formula & method & band gap [eV] \\
\hline
Si (indirect (X minimum), extrapolated to 0 K, 0 K) & experiment & 1.17 \\
ZnSiAs2 (I-42d, chalcopyrite, pseudodirect, undoped, 300 K) & experiment & 1.74 \\
SiC (P63mc, 4H, indirect, exciton energy gap) & experiment & 3.26 \\
SnS (orthorhombic distorted rocksalt) & experiment & 1.1 \\
Sn (Fd-3m, diamond, direct, 300 K) & experiment & 0.0 \\
CdSb (lightly doped, 300 K) & experiment & 0.5 \\
MoSe2 (monolayer, 2H, direct, at K point) & experiment & 2.18 \\
Ga2O3 & experiment & 4.9 \\